Bandgap
- cadmium telluromolybdate: 3.59 eV
- dibismuth trimolybdenum dodecaoxide: 2.88 eV